Experimental results

composition	heat capacity (experimental) [J/(mol K)]
Pt (mean over 0 to 100 C, 273 to 373 K)	25.6
MgV2O6 (298 K)	156.35
In (mean over 0-100 C, 273 to 373 K)	26.4
FeAl2O4 (hercynite, 298 K)	123.02
C (graphite, reactor graphite, 298 K)	8.53
Co (α, 298 K)	24.8
NaCl (halite, 298 K)	50.51
MgF2 (at 273 or 293 K)	60.3